- Pb2FeNbO6 (perovskite, second magnetic transition at 12 K): Néel temperature (measured) 143 K